Values from experiment

composition & method & Young's modulus [GPa] \\
\hline
BaTiO3 (ceramic) & experiment & 118 \\
Al2O3 (R-3c, ceramic, α (corundum), flexural modulus, 99% Al2O3 ceramic, 773 K) & experiment & 340 \\
Ca (Fm-3m, fcc, average modulus) & experiment & 24 \\
Si3N4 (ceramic, insulating substrate material) & experiment & 300 \\